Values from experiment

composition & method & bulk modulus [GPa] \\
\hline
FeS2 (pyrite, isotropic polycrystalline average) & experiment & 147.4 \\
Fe0.945O (wüstite, 298 K) & experiment & 157 \\
RbBr (adiabatic, from single-crystal elastic constants, 298 K) & experiment & 13.8 \\
BP (F-43m) & experiment & 172 \\
MgCr2O4 (spinel) & experiment & 189 \\
C70 (mcc, 185 K) & experiment & 13.1 \\
La2CuO4 (powder, orthorhombic distorted K2NiF4 type) & experiment & 135 \\
KCl (Fm-3m, rock salt, isothermal, 295 K) & experiment & 17.48 \\
GaN (hexagonal, Voigt average of measured single-crystal stiffnesses) & experiment & 194 \\
MgO(Al2O3)2.6 (spinel, adiabatic, 298 K) & experiment & 202 \\
CaSO4(H2O)2 (gypsum) & experiment & 47 \\
Al2O3 (isothermal, isotropic average from single-crystal moduli, 800 K) & experiment & 237.7 \\
Ti4AlN3 & experiment & 216 \\
SiO2 (P42/mnm, stishovite) & experiment & 315.8 \\
Au (fcc, 298 K) & experiment & 173.5 \\
Ne (solid, 4 K) & experiment & 1.11 \\
V (300 K) & experiment & 169.9 \\
Th (from single-crystal elastic constants, 200 K) & experiment & 57.8 \\
KCl (sylvite, adiabatic, 298 K) & experiment & 18.1 \\
Fe2SiO4 (Pnma, fayalite, adiabatic, Hashin-Shtrikman average of single-crystal moduli, 360 K) & experiment & 135.2 \\
Sr (Fm-3m, fcc) & experiment & 12.4 \\
Zr0.92Y0.16O2.08 (Fm-3m, fluorite, adiabatic, 298 K) & experiment & 217.7 \\
Ni2SiO4 (Fd-3m, ringwoodite (spinel), anhydrous, from compression, K' fixed at 4.8) & experiment & 233 \\
Ti3Si0.5Al0.5C2 (polycrystal, 298 K) & experiment & 166 \\